According to lab measurements, Pd (fcc, 293 K) has a Young's modulus of 115 GPa.
According to lab measurements, Mg2Al4Si5O18 (ceramic, cordierite, 298 K) has a Young's modulus of 110 GPa.